Measured properties

In the laboratory, KH2PO4 (extrapolated onset) shows a ferroelectric Curie temperature of 121.8 K.
According to lab measurements, MnI2 (approximate; onset of in-plane polarisation at zero magnetic field, spin-driven) has a ferroelectric Curie temperature of 3.5 K.
In the laboratory, KNbO3 (approximate) shows a ferroelectric Curie temperature of 710 K.
According to lab measurements, Pb(Fe0.5Ta0.5)O3 has a ferroelectric Curie temperature of 233 K.
In the laboratory, NH4HSO4 (second-order transition) shows a ferroelectric Curie temperature of 270 K.
According to lab measurements, Pb(Mg0.3333Nb0.6667)O3 (relaxor, after poling by external field) has a ferroelectric Curie temperature of 225 K.
According to lab measurements, TbMnO3 (onset of cycloidal spin order) has a ferroelectric Curie temperature of 28 K.
According to lab measurements, K2ZnI4 has a ferroelectric Curie temperature of 272 K.
In the laboratory, Ni3B7O13I (transition to orthorhombic weakly ferromagnetic state) shows a ferroelectric Curie temperature of 64 K.
According to lab measurements, BaTiO3 (perovskite, cubic to tetragonal on cooling) has a ferroelectric Curie temperature of 403 K.
According to lab measurements, Bi0.71Ba0.29Fe0.71Ti0.29O3 (ceramic, with 1.2 mol% MnO2 added) has a ferroelectric Curie temperature of 779 K.
According to lab measurements, K0.95Li0.05Ta0.34Nb0.66O3 (cooling run) has a ferroelectric Curie temperature of 496 K.